Reported measurements

formula & method & diffusion prefactor D0 [cm²/s] \\
\hline
V0.01Zr0.99 (polycrystal, for V, 1166 to 1480 K) & experiment & 3e-05 \\
Si (interstitial diffusion, intrinsic Si, for Cr, 300 to 673 K) & experiment & 0.00068 \\
SiC (slow mechanism, for Be) & experiment & 32 \\
Co (for Fe) & experiment & 0.11 \\